Laboratory data

| formula | electron mobility [cm²/(V s)], lab-measured |
|---|---|
| Cd2SnO4 (film, self-doped, RF sputtered) | 68 |
| SiC (P63mc, 1e+16 carriers per cm³, 6H, n-type) | 300 |
| Hg0.85Cd0.15Te (polycrystal, n-type) | 12000 |
| GaAs (film, 7.1e+13 carriers per cm³, n-type, N-doped epitaxial layer, NH3 added in growth) | 6400 |
| Si (1e+17 carriers per cm³, n-type, doping 1e17 cm-3) | 700 |
| ZnO (film, 7.6e+20 carriers per cm³, Ga-doped (4 wt% Ga2O3), polycrystalline, 30.5 nm thick, Hall) | 18.5 |
| GaAs (1e+17 carriers per cm³, typical, bulk n-type, low compensation, carriers is doping density, Hall, 77 K) | 8000 |
| GaAs (cubic) | 8800 |
| GaAs (Si-diffused surface layer, compensated, annealed 1000 C 10.5 s, sheet density 1.04e14 cm-2, Hall) | 848 |
| Ga2O3 (film, β, MOVPE homoepitaxial film on (010) substrate, 298 K) | 184 |
| Hg0.81Cd0.19Te (n-type, 77 K) | 200000 |
| HgTe (intrinsic, 298 K) | 25000 |
| Si (n-type, neutron-transmutation doped, flux 5e17 cm-2, annealed, Hall) | 1730 |
| Ga0.29In0.71As (polycrystal, 9.5e+15 carriers per cm³, as-grown, Hall, 300 K) | 11601 |
| In2O3 (film, 6e+20 carriers per cm³, Sn-doped (ITO)) | 35 |
| Si (intrinsic, low impurity concentration, 500 K) | 400 |
| GaAs (pure, 300 K) | 10000 |
| SiC (4H) | 650 |
| AgCl | 70 |
| GaSb (F-43m, cubic ZnS, light-mass electrons, 300 K) | 5000 |
| Cd3As2 (298 K) | 15000 |
| ZnO (film, 1.9e+18 carriers per cm³, n-type, epitaxial on sapphire, deposited at 600 C, in the basal plane, Hall, 300 K) | 23.9 |
| SnO2 (film, 3.6e+17 carriers per cm³, 100 nm sputtered film, n-type, Hall) | 2.14 |
| InAs (film, 1e+19 carriers per cm³, 0.2 um thin layer on InP, Hall) | 2600 |
| C (Fd-3m, diamond, high-purity natural diamond, drift, 300 K) | 2400 |
| CdGa2Se4 | 17 |
| GaP0.05As0.95 (6e+17 carriers per cm³, epitaxial, n-type, Se, Te or Sn doped, 300 K) | 4000 |
| GaAs (bulk, 300 K) | 8800 |
| InP (melt-grown by gradient freeze, 77 K) | 23400 |
| AlAs (lightly doped, 300 K) | 180 |
| Si (Fd-3m, diamond, varies with doping density, 300 K) | 1200 |
| Ge (cubic, 300 K) | 3800 |